{"formula": "K2EuSiSe5 (monoclinic, 171 K)", "source": "measured", "monoclinic angle β [°]": 91.583}
{"formula": "Cs2Ce2(SO4)5(H2O)2 (monoclinic)", "source": "measured", "monoclinic angle β [°]": 101}
{"formula": "Fe4V4O16(H2O)5 (fervanite)", "source": "measured", "monoclinic angle β [°]": 103.33}
{"formula": "Co3(PO4)2 (γ-Zn3(PO4)2 type)", "source": "measured", "monoclinic angle β [°]": 94.08}
{"formula": "SiO2 (coesite, monoclinic angle, between a and b in unique-axis-c setting)", "source": "measured", "monoclinic angle β [°]": 120}
{"formula": "K2Zn3(SeO3)4", "source": "measured", "monoclinic angle β [°]": 93.456}
{"formula": "Sn2P2Se6 (monoclinic)", "source": "measured", "monoclinic angle β [°]": 124.77}
{"formula": "Co2Ta4PdSe12", "source": "measured", "monoclinic angle β [°]": 110.37}
{"formula": "Ca2FeReO6 (powder, monoclinic double perovskite)", "source": "measured", "monoclinic angle β [°]": 90.4}
{"formula": "Mn2P4O12 (Cu2P4O12 type cyclotetraphosphate)", "source": "measured", "monoclinic angle β [°]": 119.29}
{"formula": "Na2WTe4O12", "source": "measured", "monoclinic angle β [°]": 104.33}
{"formula": "TlHoTe2 (monoclinic)", "source": "measured", "monoclinic angle β [°]": 110}
{"formula": "Pb5(OH)5Cu(S2O3)3(H2O)2 (steverustite)", "source": "measured", "monoclinic angle β [°]": 96.459}
{"formula": "Am(IO3)3 (β, P2_1/n setting)", "source": "measured", "monoclinic angle β [°]": 96.95}
{"formula": "LiInP2O7 (monoclinic)", "source": "measured", "monoclinic angle β [°]": 110.75}
{"formula": "CoGe (monoclinic CoGe type)", "source": "measured", "monoclinic angle β [°]": 101.1}
{"formula": "K2(VO)3(HPO4)4", "source": "measured", "monoclinic angle β [°]": 112.84}
{"formula": "TeI3AsF6", "source": "measured", "monoclinic angle β [°]": 100.91}
{"formula": "K2Sn4Se8 (monoclinic)", "source": "measured", "monoclinic angle β [°]": 96.26}
{"formula": "Gd2Mo3O12 (powder, monoclinic)", "source": "measured", "monoclinic angle β [°]": 109.31}
{"formula": "CaCs2P2O7", "source": "measured", "monoclinic angle β [°]": 104.73}
{"formula": "Na3Fe(PO4)(CO3) (bonshtedtite)", "source": "measured", "monoclinic angle β [°]": 90.42}
{"formula": "Cu2Sn3S7 (monoclinic)", "source": "measured", "monoclinic angle β [°]": 109.6}
{"formula": "Li4CdGe2S7 (monoclinic)", "source": "measured", "monoclinic angle β [°]": 93.71}